Laboratory data

| composition | bond length [Å], experimental |
|---|---|
| ICl (P21/c, α, intramolecular, first of two inequivalent molecules, for I-Cl) | 2.37 |
| Mg1.93Mn1.07BO5 (Pbam, ludwigite, for B-O) | 1.381 |
| Eu2SiO4 (P21/c, monoclinic low-temperature form, β-Ca2SiO4 type, mean for tenfold-coordinated Eu(2), for Eu-O) | 2.86 |
| Mg0.3Fe0.7SiO3 (ferrohypersthene (orthopyroxene), mean of 7 bonds, M2 site, for Fe-O) | 2.34 |
| KAl2(Si3AlO10)(OH)2 (C2/c, muscovite, shortest K-O distance, for K-O, 973 K) | 2.942 |
| TlZrF5 (average Zr-F, eight-coordinate Zr, for Zr-F) | 2.112 |
| Ti0.975Zr0.025O2 (P42/mnm, ceramic, rutile, average over the octahedron's bonds, for Ti-O) | 1.9633 |
| MnS (Fm-3m, α, alabandite, for Mn-S) | 2.612 |
| AlN (for Al-N) | 1.87 |
| Cu(H2O)4TiF6(NH4F) (P4/n, longest of three inequivalent Ti-F distances, for Ti-F) | 1.919 |
| Zr (Im-3m, β (bcc, W type), phase stable above 1138 K, for Zr-Zr) | 3.13 |
| CuInSe2 (I-42d, powder, chalcopyrite, slightly In-rich, for Cu-Se, 300 K) | 2.433 |
| K2GeF6 (hexagonal, for Ge-F) | 1.77 |
| UMn2Si2 (I4/mmm, ThCr2Si2 type, for U-Mn) | 3.234 |
| Ar (Fm-3m, A1 (fcc), measured below 0 C, for Ar-Ar) | 3.756 |
| LiCl (crystal at melting point, for Li-Cl) | 2.66 |
| BaAl2Si2O8 (celsian, tetrahedron mean, site Si 0000, for Si-O) | 1.637 |
| Mo5Si3 (I4/mcm, W5Si3 type, 4b chain along c, for Mo-Mo) | 2.452 |
| KI (for K-I) | 3.525 |
| Cs8Mo30Se32 (R-3, within Mo(1) triangle, for Mo-Mo) | 2.644 |
| SbF3 (three closer neighbours, for Sb-F) | 1.92 |
| Zn3(BO3)2 (C2/c, monoclinic, B(1)-O(2), for B-O) | 1.399 |
| KBrF4 (within square-planar BrF4- ion, for Br-F) | 1.89 |
| CaMgSi2O6 (C2/c, diopside, C-centered clinopyroxene, mean of 6, M1 site, for Mg-O) | 2.077 |